composition, source, bond length [Å]
"Pb (Fm-3m, fcc, for Pb-Pb)", experimental, 3.501
"Nd0.8Sr0.2Mn0.7Co0.3O3 (Pnma, powder, orthorhombic perovskite, mean B-O, mixed Mn/Co site, freeze-dried sample, for Mn-O)", experimental, 1.958
"S12(CS2) (R-3m, within the S12 rings of the adduct, for S-S)", experimental, 2.054
"Pb5Sb8S17 (plagionite, shortest bond, second Sb site, for Sb-S)", experimental, 2.44
"KReO4 (scheelite, for Re-O)", experimental, 1.719
"Zn(CN)2 (for Zn-N, 11.4 K)", experimental, 1.969
Cd0.3Pt3O4 (for Pt-Pt), experimental, 2.82
"TiO2 (P42/mnm, rutile, mean Ti-O distance, approximate, for Ti-O)", experimental, 1.96
"(Ca2CoO3)0.62CoO2 (powder, misfit-layered, mean Ca-O2 and Ca-O3 in rock-salt-type subsystem, modulated structure, for Ca-O)", experimental, 2.45
"LiB3N2H12 (P-42c, tetragonal, average within the anion, for B-N)", experimental, 1.59
Rb (for Rb-Rb), experimental, 4.84
"(NH4)2WO2S2 (monoclinic, for W-O)", experimental, 1.775
"Ti (Im-3m, β (bcc), for Ti-Ti)", experimental, 2.85
"BiFeO3 (R3c, rhombohedral, shorter Fe-O bond, for Fe-O, 298 K)", experimental, 1.952
"Ca2SiO4 (Pnma, olivine, mean of M(1) octahedron, for Ca-O)", experimental, 2.356
"Al2SiO5 (kyanite, mean over the six bonds of site Al2, for Al-O)", experimental, 1.913
"FeS2 (pyrite, for Fe-S)", experimental, 2.26
"XeF2(IF5) (I4/m, basal F of IF5 pyramid, for I-F)", experimental, 1.874
"Zn4(OH)2(H2O)Si2O7 (mean Si-O distance in the silicate tetrahedra, for Si-O)", experimental, 1.628
"CoAs3 (shorter side of rectangular As4 group, for As-As)", experimental, 2.46
CaS (for Ca-S), experimental, 2.842
"Tl2Mo6Se6 (P63/m, Tl2Mo6Se6 type, shortest of the Mo-chalcogen distances, for Mo-Se)", experimental, 2.604
"Fe16N2 (I4/mmm, α'', Fe(II) site, for Fe-N)", experimental, 1.93
"Rb (Im-3m, bcc, for Rb-Rb, 298 K)", experimental, 4.9